Measured properties

composition	defect level below the conduction band (lab-measured) [meV]
SiC (4H, donor, hexagonal site, for P)	60